Reported measurements

OsReY (C14) by measurement -> superconducting temperature 2 K
Tl2Ba2CuO6 (tetragonal Tl-2201, approximate; slightly Tl-deficient, oxygen excess undetermined, prepared under 100 atm inert gas) by measurement -> superconducting temperature 90 K
W by measurement -> superconducting temperature 0.016 K
Zn (zero field) by measurement -> superconducting temperature 0.85 K
PdTe1.02 (P63/mmc, NiAs type) by measurement -> superconducting temperature 2.56 K
LuMo6S8 (PbMo6S8 type) by measurement -> superconducting temperature 2.2 K
Zr by measurement -> superconducting temperature 0.75 K
TaS2 (2H, thinnest exfoliated flake, about 3.5 nm) by measurement -> superconducting temperature 2.2 K
Bi1.8Pb0.2Ca2Sr2Cu3O10 (zero resistance) by measurement -> superconducting temperature 105 K
YFe4P12 (Im-3, filled skutterudite) by measurement -> superconducting temperature 7 K
Tl2Ba2CuO6 (Tl2201, optimally doped) by measurement -> superconducting temperature 85 K
Hg0.5Pb0.5Ba2Ca4Cu5O12 (tetragonal) by measurement -> superconducting temperature 115 K